[experimental] OsO2 (300 K): resistivity = 60 μΩ cm
[experimental] Cu0.358Pd0.642 (25 wt% Cu, 400 K): resistivity = 47.43 μΩ cm
[experimental] Re (P63/mmc, hcp, 298 K): resistivity = 17.2 μΩ cm
[experimental] Na (328 K): resistivity = 5.4 μΩ cm
[experimental] WSi2 (film, film annealed at 900 C): resistivity = 100 μΩ cm
[experimental] Ag (fcc): resistivity = 1.63 μΩ cm
[experimental] Cu (electrodeposit, 293 K): resistivity = 1.692 μΩ cm
[experimental] Ru (P63/mmc, hcp, 273 K): resistivity = 7.6 μΩ cm
[experimental] Pt0.910W0.090 (solid-solution alloy, composition converted from wt%): resistivity = 62 μΩ cm
[experimental] Nb4AlC3 (P63/mmc, ceramic, Ti4AlN3 type, electrical conductivity, 300 K): resistivity = 75.2 μΩ cm
[experimental] La (273 K): resistivity = 59 μΩ cm
[experimental] Sb (electrical conductivity, 273 to 303 K): resistivity = 40.3 μΩ cm
[experimental] Pd0.27Co0.73 (film, electrodeposited from pyrophosphate bath): resistivity = 74 μΩ cm
[experimental] Tb (α, 293.15 K): resistivity = 114 μΩ cm
[experimental] U3Si (873 K): resistivity = 77 μΩ cm
[experimental] Cu0.030Au0.970 (1 wt% Cu, 400 K): resistivity = 4.45 μΩ cm
[experimental] SNBr0.4 (conductivity along chain axis, average of five samples, along b, 300 K): resistivity = 26.3 μΩ cm
[experimental] Er (P63/mmc, hcp, 77 K): resistivity = 43 μΩ cm
[experimental] Ni (printed as electrical conductivity, 293 K): resistivity = 6.9 μΩ cm
[experimental] Gd (at standard temperature, along a): resistivity = 135 μΩ cm
[experimental] Cd (P63/mmc, hcp, 73 K): resistivity = 1.66 μΩ cm
[experimental] Al (99.4+% purity, 293 K): resistivity = 2.9 μΩ cm
[experimental] YFe2 (amorphous, film, 4.2 K): resistivity = 226 μΩ cm
[experimental] Ag (Fm-3m, fcc, 293 K): resistivity = 1.59 μΩ cm